Values from experiment

According to lab measurements, PbTe (altaite, 298 K) has an elastic constant C44 of 13 GPa.

In the laboratory, MgCO3 (magnesite, 298 K) shows an elastic constant C44 of 54.8 GPa.

In the laboratory, NaCl (Fm-3m, halite, 300 K) shows an elastic constant C44 of 12.81 GPa.

In the laboratory, Cd (adiabatic, 298 K) shows an elastic constant C44 of 20.3 GPa.

According to lab measurements, GaSb has an elastic constant C44 of 43.2 GPa.

According to lab measurements, ZnS (zincblende, 298 K) has an elastic constant C44 of 44.3 GPa.

According to lab measurements, Kr (Fm-3m, fcc, 10 K) has an elastic constant C44 of 2.68 GPa.

According to lab measurements, Be (extrapolated to 0 K, 0 K) has an elastic constant C44 of 160 GPa.

According to lab measurements, KCN (Fm-3m, NaCl structure) has an elastic constant C44 of 1.545 GPa.

In the laboratory, Xe (solid, 160.5 K) shows an elastic constant C44 of 1.41 GPa.

According to lab measurements, Sr(NO3)2 has an elastic constant C44 of 14.32 GPa.

According to lab measurements, TlBr (240 K) has an elastic constant C44 of 8.05 GPa.

According to lab measurements, MgO (298 K) has an elastic constant C44 of 154.6 GPa.

According to lab measurements, Mn0.61Zn0.35Fe2.04O4 (Fd-3m, spinel, 450 K) has an elastic constant C44 of 108.8 GPa.

According to lab measurements, V (adiabatic, 300 K) has an elastic constant C44 of 43.76 GPa.

In the laboratory, Cu0.9484Si0.0516 shows an elastic constant C44 of 74.9 GPa.

In the laboratory, Ba0.4Na0.2NbO3 (orthorhombic mm2) shows an elastic constant C44 of 66.5 GPa.

In the laboratory, Y (hexagonal, adiabatic, 300 K) shows an elastic constant C44 of 24.31 GPa.

According to lab measurements, CuBr has an elastic constant C44 of 14.7 GPa.

In the laboratory, TeO2 (P41212, paratellurite) shows an elastic constant C44 of 27 GPa.

According to lab measurements, Bi12GeO20 (cubic) has an elastic constant C44 of 25.5 GPa.

According to lab measurements, NaBr (295 K) has an elastic constant C44 of 9.9 GPa.

In the laboratory, (ZrO2)0.8792(Y2O3)0.1208 (cubic, 973 K) shows an elastic constant C44 of 51.5 GPa.